Experimental results

formula & method & refractive index \\
\hline
Ca2Al2SiO7 (P-421m, at 589 nm, gehlenite, in the basal plane) & experiment & 1.7 \\
CaZn2(PO4)2(H2O)2 (Pmma, at 589 nm, scholzite, middle principal value) & experiment & 1.6 \\
ZnSe (F-43m, sphalerite, average between LO phonon and gap (n infinity), 298 K) & experiment & 2.3 \\
NaK3(SO4)2 (at 589 nm, aphthitalite, in the basal plane) & experiment & 1.5 \\